Values from experiment

## CdTe (F-43m, zincblende, 4 K)
Experimental results
zone-centre TO phonon: 17 meV